## Pb (Fm-3m, fcc, 296 K)
Experimental results
bulk modulus: 44.8 GPa

## Xe (solid, 77 K)
Experimental results
bulk modulus: 2.82 GPa

## KCl0.613Br0.387 (cubic, derived from single-crystal elastic constants, 298 K)
Experimental results
bulk modulus: 16.9 GPa

## MnCO3
Experimental results
bulk modulus: 107 GPa